Experimental results

[experimental] CdP2 (2e+16 carriers per cm³, n-type, metal deposited in vacuum, cleaved surface, with Ag): Schottky barrier for electrons = 1.03 eV
[experimental] GaAs ((110) face, n-type, clean surface, with Au): Schottky barrier for electrons = 0.88 eV
[experimental] TiO2 (P42/mnm, rutile, n-type, in hydrogen atmosphere, with Rh): Schottky barrier for electrons = 0 eV
[experimental] ZnO ((0001) face, Zn-terminated, n-type, with Ag): Schottky barrier for electrons = 0.99 eV
[experimental] AgGaSe2 (effective, ideality factor 1.6, with Ni): Schottky barrier for electrons = 0.49 eV
[experimental] GaAs (n-type, 1.2 ML Ga interlayer, with Sb): Schottky barrier for electrons = 0.98 eV
[experimental] SiC (P63mc, 4H, n-type, before anneal, with Ni): Schottky barrier for electrons = 1.45 eV
[experimental] GaAs ((001) face, as-deposited contact, with Ta): Schottky barrier for electrons = 0.72 eV
[experimental] GaAs ((110) face, n-type, air-exposed cleaved surface, unannealed, with Au, C-V): Schottky barrier for electrons = 0.94 eV
[experimental] Si ((111) face, n-type, not corrected for image-force lowering, with ErSi2): Schottky barrier for electrons = 0.29 eV
[experimental] Al2O3 (film, higher-barrier interface of Al-Al2O3-Al junction, thermally grown oxide, with Al): Schottky barrier for electrons = 2.4 eV
[experimental] ZnSe (film, (100) face, evaporated Ag, Fermi level below conduction band minimum, with Ag): Schottky barrier for electrons = 1.06 eV
[experimental] Si (n-type, no interlayer, with Ni): Schottky barrier for electrons = 0.57 eV
[experimental] Si (with Pd, 300 K): Schottky barrier for electrons = 0.71 eV
[experimental] GaAs ((100) face, n-type, chemically etched surface, with Pd, 300 K): Schottky barrier for electrons = 0.82 eV
[experimental] Si (n-type, approximate, with Pd, 300 K): Schottky barrier for electrons = 0.77 eV
[experimental] Al2O3 (film, glow-discharge-grown oxide in Al-Al2O3-Al junction, higher-barrier interface, with Al): Schottky barrier for electrons = 1.92 eV
[experimental] ZnO (film, ideality factor 2.15, MBE film on p-Si, with Au, 298 K): Schottky barrier for electrons = 0.61 eV
[experimental] GaAs (with Al, 300 K): Schottky barrier for electrons = 0.8 eV
[experimental] Ga2O3 ((010) face, β, with Pd, 300 K): Schottky barrier for electrons = 1.27 eV
[experimental] SiO2 (amorphous, film, metal Fermi level to SiO2 conduction band edge, MOS structure, with Ag): Schottky barrier for electrons = 4.2 eV
[experimental] SiC (n-type; average where reported values spread, with Pt, 300 K): Schottky barrier for electrons = 1.7 eV
[experimental] Ge (n-type, effective barrier, sputtered nitride, with WN0.06): Schottky barrier for electrons = 0.47 eV
[experimental] ZnO ((0001) face, hydrogen peroxide treated, air-exposed, with Pt): Schottky barrier for electrons = 0.93 eV
[experimental] Si ((111) face, intimate contact on vacuum-cleaved surface, with Au): Schottky barrier for electrons = 0.82 eV
[experimental] Si (n-type, with CoSi2): Schottky barrier for electrons = 0.65 eV
[experimental] GaAs (n-type, as-grown textured NiAs layer, from I-V, with NiAs): Schottky barrier for electrons = 0.73 eV
[experimental] ZnS (vacuum cleaved, with Au, 300 K): Schottky barrier for electrons = 2 eV
[experimental] Al0.22Ga0.78N (film, transferred monolayer graphene contact, AlGaN/GaN heterostructure on Si(111), with C, 298 to 448 K): Schottky barrier for electrons = 0.62 eV
[experimental] CdS (vacuum cleaved, with Ni, 300 K): Schottky barrier for electrons = 0.45 eV
[experimental] GaP ((100) face, n-type, chemically etched, heated to 120 C in vacuum before metallisation, with Al, 300 K): Schottky barrier for electrons = 0.96 eV
[experimental] GaN (film, 28 nm Au film, ideality factor 1.18-3.02, with Au): Schottky barrier for electrons = 0.79 eV